Values from experiment

Experiment gives CaYAlO4 (I4/mmm, K2NiF4 type, approximate, congruent, Yb-doped) a melting point of 1815 °C. Experiments find that K4Ge2Se6 has a melting point of 651 °C. Experiments find that Ni2Si (orthorhombic) has a melting point of 1255 °C. Experiment gives Cr (whisker) a melting point of 1890 °C. Experiment gives NH4HSO4 a melting point of 144.8 °C. Experiment gives HfN (at 0.1 MPa) a melting point of 3390 °C. Experiment gives PbF2 (Fm-3m, CaF2 structure) a melting point of 855 °C. Experiments find that MnSi (P213, B20, congruent) has a melting point of 1276 °C. Experiments find that K2SiO3 has a melting point of 966 °C. Experiments find that FeAl (ordered body centered cubic) has a melting point of 1250 °C. Experiment gives Tm2O3 a melting point of 2392 °C. Experiment gives Ag8SiS6 a melting point of 940 °C. Experiment gives Zn3As2 a melting point of 1015 °C. Experiment gives CuGaSiSe4 (tetragonal) a melting point of 954 °C. Experiments find that Fe0.81Ni1.19As (congruent, composition converted from wt%) has a melting point of 851 °C. Experiments find that Ni3Sn2 (congruent) has a melting point of 1264 °C. Experiment gives La3S4 a melting point of 2099 °C. Experiments find that EuSb2Te4 (congruent) has a melting point of 670 °C. Experiment gives SrHCl (P4/nmm, PbFCl type) a melting point of 840 °C. Experiment gives Mg3Sb2 a melting point of 1245 °C. Experiments find that Mn5Si3 (congruent) has a melting point of 1300 °C. Experiment gives SbI3 a melting point of 170 °C. Experiments find that Be12Cr has a melting point of 1338 °C. Experiments find that W0.75Re0.25 (approximate; 25 wt% Re) has a melting point of 3100 °C. Experiment gives ZrN (face-centred cubic) a melting point of 2980 °C. Experiments find that SeOBr2 (P21, monoclinic) has a melting point of 45 °C. Experiments find that MgSiO3 (protoenstatite, incongruent, to forsterite and melt) has a melting point of 1557 °C. Experiments find that Ga3Sn7Te10 (incongruent) has a melting point of 670 °C. Experiment gives LiH (Fm-3m, rock-salt) a melting point of 686.5 °C. Experiments find that Sn (β (white), tetragonal) has a melting point of 232 °C. Experiments find that UO2 has a melting point of 2880 °C. Experiment gives Ag0.928Cd0.072 (approximate, alloy with melting range) a melting point of 930 °C.